{"formula": "Mo0.921Nb0.079 (298 K)", "source": "lab-measured", "density [g/cm³]": 10}
{"formula": "Cu4GeS4 (monoclinic, from X-ray cell)", "source": "lab-measured", "density [g/cm³]": 4.8}
{"formula": "Cu3AsSe4 (298 K)", "source": "lab-measured", "density [g/cm³]": 5.7}
{"formula": "Ba2Ge2Te5 (orthorhombic, directly measured)", "source": "lab-measured", "density [g/cm³]": 5.8}
{"formula": "SiO2 (tridymite, mineral specific gravity)", "source": "lab-measured", "density [g/cm³]": 2.3}
{"formula": "SiC (α, whiskers)", "source": "lab-measured", "density [g/cm³]": 3.2}
{"formula": "BaCO3", "source": "lab-measured", "density [g/cm³]": 4.3}
{"formula": "Ca0.86Na0.14FFeAs (P4/nmm, ZrCuSiAs type)", "source": "lab-measured", "density [g/cm³]": 4.8}
{"formula": "(UO2)2GeO4(H2O)2 (Fddd)", "source": "lab-measured", "density [g/cm³]": 5.2}
{"formula": "Mg(H2PO2)2(H2O)6 (285.65 K)", "source": "lab-measured", "density [g/cm³]": 1.6}
{"formula": "CaZn (Cmcm, CrB type, X-ray density)", "source": "lab-measured", "density [g/cm³]": 3.2}
{"formula": "NaBrO3 (P213)", "source": "lab-measured", "density [g/cm³]": 3.3}
{"formula": "PbS (galena, 298 K)", "source": "lab-measured", "density [g/cm³]": 7.5}
{"formula": "ZnAgPS4 (orthorhombic, calculated from X-ray cell)", "source": "lab-measured", "density [g/cm³]": 3.8}
{"formula": "NaN3 (298 K)", "source": "lab-measured", "density [g/cm³]": 1.9}
{"formula": "Y (Im-3m, β, bcc, 1751 K)", "source": "lab-measured", "density [g/cm³]": 4.3}